Reported measurements

Task: give the experimental result for TbSb (MnO-type spin structure, spins along [111]).
Answer: magnetic order antiferromagnetic

Q: What magnetic order has been measured for CsMnF4 (P4/nmm, TlAlF4-derived layer structure)?
A: ferromagnetic.

Task: give the experimental result for TbRhSn.
Answer: magnetic order antiferromagnetic

Q: What magnetic order has been measured for NiWO4 (wolframite)?
A: antiferromagnetic.

Task: give the experimental result for CeS1.39 (I-43d, Th3P4 type).
Answer: magnetic order ferromagnetic

Task: give the experimental result for Cr3S4 (C2/m, Cr3S4 type).
Answer: magnetic order antiferromagnetic

Q: What magnetic order has been measured for Rb2IrCl6 (Fm-3m)?
A: antiferromagnetic.

Task: give the experimental result for Pr0.8Gd0.2B4 (ferromagnetic at higher temperature).
Answer: magnetic order antiferromagnetic

Task: give the experimental result for AuMn (tetragonal, c/a < 1).
Answer: magnetic order antiferromagnetic

Task: give the experimental result for Pt2F6.
Answer: magnetic order ferromagnetic

Task: give the experimental result for YMn3Co4O12 (quadruple perovskite).
Answer: magnetic order ferrimagnetic

Q: What magnetic order has been measured for NaNiF3 (perovskite, G-type, canted, weak ferromagnetism)?
A: antiferromagnetic.

Q: What magnetic order has been measured for Fe7S8 (ordered iron vacancies)?
A: ferrimagnetic.

Task: give the experimental result for CrF3.
Answer: magnetic order antiferromagnetic

Q: What magnetic order has been measured for Pd(SbF6)2 (at about 10 K)?
A: antiferromagnetic.

Task: give the experimental result for LaFeO3 (Pnma, distorted perovskite, slightly canted, weak net moment).
Answer: magnetic order antiferromagnetic

Q: What magnetic order has been measured for Zn0.7Mn0.3O (film)?
A: ferromagnetic.

Q: What magnetic order has been measured for FeTa3S6 (easy axis parallel to c)?
A: ferromagnetic.

Task: give the experimental result for UPt3.
Answer: magnetic order antiferromagnetic

Task: give the experimental result for FePS3 (monolayer).
Answer: magnetic order antiferromagnetic

Task: give the experimental result for NaCrO2 (R-3m, ordered rock salt, 120° spin structure).
Answer: magnetic order antiferromagnetic

Q: What magnetic order has been measured for EuFe4Sb12 (filled skutterudite)?
A: ferrimagnetic.

Q: What magnetic order has been measured for La0.5Ca0.5MnO3 (Pnma, CE-type, zero-field cooled, 9 K)?
A: antiferromagnetic.

Task: give the experimental result for CeRu2Al10.
Answer: magnetic order antiferromagnetic

Q: What magnetic order has been measured for CaMnO3 (G-type ordering, insulator)?
A: antiferromagnetic.

Q: What magnetic order has been measured for UOSe (P4/nmm, PbFCl type, + + - - stacking of ferromagnetic (001) planes)?
A: antiferromagnetic.

Task: give the experimental result for Ni2MnGa0.5Al0.5 (Pm-3m, B2, quenched from above the B2-L2_1 ordering temperature).
Answer: magnetic order antiferromagnetic

Q: What magnetic order has been measured for Ni3Al (weakly ferromagnetic)?
A: ferromagnetic.

Task: give the experimental result for Ba2MgOsO6 (Fm-3m, double perovskite).
Answer: magnetic order antiferromagnetic

Task: give the experimental result for Fe2O3 (γ, maghemite).
Answer: magnetic order ferrimagnetic

Q: What magnetic order has been measured for Fe10S11 (11c pyrrhotite, weak ferrimagnetism superimposed)?
A: antiferromagnetic.

Q: What magnetic order has been measured for TlFe4Sb12 (Im-3, filled skutterudite, weak itinerant)?
A: ferromagnetic.